Experiment gives HoB6 (cubic, CsCl type) a melting point of 2180 °C.
Experiment gives ZrC (cubic) a melting point of 3400 °C.
Experiments find that BaF2 has a melting point of 1353 °C.
Experiment gives CuCl2 a melting point of 630 °C.
Experiment gives Al6Si2O13 (ceramic, mullite, commercial solid-state-reacted, coarse-grained) a melting point of 1830 °C.
Experiment gives PbCl2 (PbCl2 structure) a melting point of 498 °C.
Experiments find that InSb has a melting point of 527 °C.
Experiment gives Y3Al5O12 (garnet, approximate) a melting point of 1930 °C.
Experiment gives (NH3)2(H2O) (solid) a melting point of -78.2 °C.
Experiments find that Cr3C2 (Pnma, D5_10) has a melting point of 1810 °C.
Experiment gives CdF2 (cubic) a melting point of 1048 °C.
Experiment gives Re a melting point of 3172 °C.